Laboratory data

NiO (Fm-3m, rock-salt, in O2, for Ni, 1453 to 2033 K) by measurement -> diffusion prefactor D0 0.048 cm²/s
Ti (polycrystal, β, second of two listed Arrhenius terms, for P, 1223 to 1873 K) by measurement -> diffusion prefactor D0 5 cm²/s
Fe (γ, Fe + 0.1% Al, for O) by measurement -> diffusion prefactor D0 5.75 cm²/s
U (β, for H, 933 to 1023 K) by measurement -> diffusion prefactor D0 0.00033 cm²/s
Cr0.81Fe0.19 (for Fe, 1273 to 1423 K) by measurement -> diffusion prefactor D0 1 cm²/s
Cu0.533Zn0.467 (polycrystal, β, disordered, for Cu, 773 to 1073 K) by measurement -> diffusion prefactor D0 0.02 cm²/s
Si (for P) by measurement -> diffusion prefactor D0 5.3 cm²/s
Cd (for Cd, 453 to 573 K) by measurement -> diffusion prefactor D0 0.68 cm²/s
Mg3Al2(SiO4)3 (pyrope garnet, for Mg, 1023 to 1173 K) by measurement -> diffusion prefactor D0 9.8e-05 cm²/s
Ge (for Sb, 873 to 1173 K) by measurement -> diffusion prefactor D0 10 cm²/s
W (chemical diffusion, for N, 1673 to 2473 K) by measurement -> diffusion prefactor D0 0.0024 cm²/s
Si (low doping concentration, for B) by measurement -> diffusion prefactor D0 0.76 cm²/s